Measured properties

| compound | isomer shift [mm/s], measured |
|---|---|
| Mg0.5Mn0.5Fe2O4 (against Co57 in Pt source; first of two spectra, for Fe, 293 K) | -0.02 |
| FeSe2 (Pnnm, marcasite, relative to metallic Fe, for Fe, 298 K) | 0.4 |
| Sn2(NCS)F3 (against alpha-Sn, for Sn, 80 K) | 1.53 |
| AgInTe2 (against ZnTe source, for Te) | -0.3 |
| MgF2 (P42/mnm, rutile, dilute Fe3+ impurity from 57Co decay, absorption sign, relative to Na4Fe(CN)6.10H2O, for Fe, 295 K) | 0.49 |
| Fe3(PO4)2(H2O)8 (relative to iron metal, Fe site 2, for Fe, 295 K) | 1.23 |
| Rb2TeBr6 (against 125I/Cu, for Te, 80 K) | 1.72 |
| Li (dilute 197Au impurity in the host lattice, against metallic gold, for Au) | 7.4 |
| Fe3(P2O7)2 (powder, against alpha-Fe; Fe3+ site, for Fe, 295 K) | 0.47 |
| Eu (153Eu 103-keV transition, relative to Eu2O3, for Eu, 4.2 K) | 10.3 |
| SbSI (relative to BaSnO3 source, for Sb, 77 K) | -15.1 |
| FeCr (sigma, relative to alpha-Fe, one of four inequivalent Fe sites, for Fe, 298 K) | -0.125 |
| Pr2Fe17 (18h site, relative to room-temperature alpha-Fe, for Fe, 85 K) | 0.04 |
| SmF3 (relative to 149Eu in EuF3 source, for Sm) | 0 |
| FeCO3 (R-3c, siderite, relative to metallic iron; mineral in coal, for Fe, 298 K) | 1.23 |
| Fe2Mo (hexagonal Laves, relative to alpha-Fe, one of two values, for Fe, 298 K) | -0.26 |
| AuSe (powder, α, against Pt metal source, Au(III) site, side-by-side doublet fit, for Au) | 2.01 |
| K2IrBr6 (relative to Ir metal, for Ir, 4.2 K) | -1.1 |
| EuS (relative to EuF3, for Eu, 4.2 K) | -11.8 |
| Fe2TiO5 (powder, pseudobrookite, orthorhombic, against iron metal, 4c site, prepared at 800 °C for 120 h, for Fe, 298 K) | 0.39 |
| SrFeO3 (perovskite, relative to alpha-Fe, for Fe, 300 K) | 0.07 |
| Li3.74Ti2.83Fe0.13O7 (Pnma, ramsdellite, vs alpha-Fe; octahedral Fe(II), 66% subspectrum; electrochemically lithiated, for Fe) | 1 |
| FeN0.27 (film, ε, relative to iron film; Fe site with 1 N neighbour; average composition, for Fe, 298 K) | 0.17 |
| Fe2(MoO4)3 (powder, against alpha-Fe; sample also contains excess MoO3, for Fe, 298 K) | 0.41 |